Laboratory data

Pb0.5Ca0.5Al0.5Nb0.5O3 (ceramic, at microwave frequency) was studied experimentally, and its static permittivity equals 30.